Experimental results

Sr6Al2Sb6 (orthorhombic, experimental) by measurement -> density 4.68 g/cm³
Mg (specific gravity relative to water) by measurement -> density 1.74 g/cm³
Ba(H2PO4)2 (Pccn, orthorhombic) by measurement -> density 3.21 g/cm³
GeTe (Fm-3m, β, cubic) by measurement -> density 6.19 g/cm³
HoBa2Cu3O7 (Pmmm) by measurement -> density 7.09 g/cm³
HfO2 (Fm-3m, fluorite, high-temperature phase) by measurement -> density 10.3 g/cm³
NiF2 by measurement -> density 4.72 g/cm³
PbCu(SeO4)(OH)2 (franksousaite, calculated from X-ray cell) by measurement -> density 5.59 g/cm³
LaCrO3 (theoretical full density) by measurement -> density 6.65 g/cm³
Y (hcp, 300 K) by measurement -> density 4.469 g/cm³
Ca9Si6O18(OH)6(H2O)8 (P-1, jennite) by measurement -> density 2.325 g/cm³
CuAsS (Pna21, lautite, from X-ray cell) by measurement -> density 4.878 g/cm³
BaHgS2 (Pmc21) by measurement -> density 5.92 g/cm³
Fe (α (bcc)) by measurement -> density 7.85 g/cm³
BeAl2O4 (chrysoberyl, 298 K) by measurement -> density 3.699 g/cm³
MnS (F-43m, sphalerite, 298 K) by measurement -> density 3.271 g/cm³